Reported measurements

LiH (polycrystal, 6Li isotope, 298 K) | experimental | Young's modulus 78.1 GPa